formula & method & unit cell \\
\hline
PdS2 (orthorhombic, pyrite-related) & experiment & a = 5.46 Å, b = 5.541 Å, c = 7.531 Å \\
Ni3V2O8 & experiment & a = 5.936 Å, b = 11.42 Å, c = 8.24 Å \\
Ce4.8Ga3.2 (P4/ncc, Ba5Si3 type) & experiment & a = 8.066 Å, c = 14.495 Å \\
KAlP2O7 (monoclinic) & experiment & a = 7.329 Å \\
Pb4Er6(SiO4)6(OH)2 (P63/m, apatite) & experiment & a = 9.68 Å, c = 6.84 Å \\
Rb2CO3 (γ, monoclinic setting P2_1/c11, unique axis a, 293 K) & experiment & a = 10.116 Å, b = 5.873 Å, c = 7.344 Å \\
La0.64Pb0.36MnO3 (orthorhombic perovskite) & experiment & a = 5.474 Å, b = 5.51 Å, c = 7.763 Å \\
Mo0.59C0.41 (Fm-3m, polycrystal, alpha-MoC1-x, B1 (NaCl type)) & experiment & a = 4.281 Å \\
Al2Si4N6O2 (β) & experiment & a = 7.658 Å \\
InLi (Fd-3m, NaTl type) & experiment & a = 6.789 Å \\
K2O2 & experiment & a = 6.736 Å, b = 7.001 Å, c = 6.479 Å \\
YBa2Cu3O6.93 (ceramic, annealed 800 C in N2, then reoxygenated) & experiment & a = 3.82 Å, b = 3.888 Å, c = 11.692 Å \\